Values from experiment

Measurements on Fe3(SO4)4(H2O)2 (mean over ferric iron octahedron, for Fe-O) yield a bond length of 1.984 Å.
By experiment, one obtains for TaSe3 (shortest Se-Se distance, in isosceles-like chains, for Se-Se) a bond length of 2.58 Å.
Measurements on As (rhombohedral, for As-As) yield a bond length of 2.52 Å.
By experiment, one obtains for Ge0.62Si0.38 (amorphous, hydrogenated alloy (a-Ge-Si:H), for Ge-Si) a bond length of 2.37 Å.
By experiment, one obtains for Ce3Sn7 (Ce3Sn7 type, minimum Ce-Ce spacing, for Ce-Ce) a bond length of 3.42 Å.
By experiment, one obtains for Mg2SiO4 (Pnma, forsterite, Mg(2)-O(3) bond, longer pair, for Mg-O, 1873 K) a bond length of 2.271 Å.
By experiment, one obtains for Co(OH)Br (Pbca, beta-Zn(OH)Cl type, shortest of three Co-Br distances, for Co-Br) a bond length of 2.49 Å.
Measurements on RuSe2 (Pa-3, pyrite type, for Ru-Se) yield a bond length of 2.473 Å.
Measurements on Np (β, tetragonal, for Np-Np, 586 K) yield a bond length of 2.76 Å.
Measurements on Mn(HSO4)2(H2SO4)2 (mean S-OH (protonated O) in H2SO4 groups, for S-O) yield a bond length of 1.522 Å.
By experiment, one obtains for Rh (Fm-3m, fcc, for Rh-Rh) a bond length of 2.67 Å.
Measurements on LiF (for Li-F, 280 K) yield a bond length of 2.008 Å.
Measurements on NaBi (P4/mmm, tetragonally distorted CsCl (AuCu type), for Na-Bi) yield a bond length of 3.43 Å.
By experiment, one obtains for Se (P3121, grey, trigonal, A8, for Se-Se) a bond length of 2.372 Å.
Measurements on Al13Cr4Si4 (α, for Si-Al) yield a bond length of 2.38 Å.
Measurements on Eu3O4 (Pnma, CaFe2O4 type, shortest bond, Eu(1)-O(3), trivalent Eu site, for Eu-O) yield a bond length of 2.236 Å.
By experiment, one obtains for (NH4)3Tc2Cl8(H2O)2 (shortest of four Tc-Cl distances, for Tc-Cl) a bond length of 2.33 Å.
By experiment, one obtains for Bi4In2Pb4S13 (Pnma, shortest of several Bi-S distances, for Bi-S) a bond length of 2.631 Å.
Measurements on Eu2Si2O7 (Pna21, E-type, mean of sevenfold coordination, second Eu site, for Eu-O) yield a bond length of 2.4 Å.
By experiment, one obtains for LiVO3 (pyroxene, mean over M1 octahedral site, for Li-O) a bond length of 2.153 Å.
Measurements on Cu7S4 (anilite, smallest Cu-Cu distance, for Cu-Cu) yield a bond length of 2.64 Å.
By experiment, one obtains for NiP2 (Pa-3, pyrite, for P-P) a bond length of 2.12 Å.
By experiment, one obtains for Ba2CuF6 (Cmce, powder, shortest of three unequal Cu-F distances in elongated octahedron, for Cu-F, 298 K) a bond length of 1.85 Å.
By experiment, one obtains for CrCl2 (distorted rutile, four short bonds; two more at 2.91 A, for Cr-Cl) a bond length of 2.39 Å.
Measurements on SrSe (Fm-3m, NaCl type (B1), for Sr-Se) yield a bond length of 3.116 Å.
Measurements on CoS2 (Pa-3, pyrite, for Co-S) yield a bond length of 2.31 Å.
By experiment, one obtains for S5N5AuCl4 (P21/m, Au-Cl(2), for Au-Cl) a bond length of 2.281 Å.
By experiment, one obtains for VO2 (P42/mnm, rutile R, along edge-sharing chains, high-temperature phase, for V-V) a bond length of 2.86 Å.
By experiment, one obtains for Be2SiO4 (R-3, phenacite, mean of tetrahedron, for Si-O) a bond length of 1.631 Å.
Measurements on As (metallic, trigonal, for As-As) yield a bond length of 2.51 Å.
By experiment, one obtains for Dy14C4O2I24 (P-1, shortest, common octahedral/tetrahedral edge, for Dy-Dy) a bond length of 3.3888 Å.
By experiment, one obtains for GaU (oC32, for Ga-Ga) a bond length of 2.49 Å.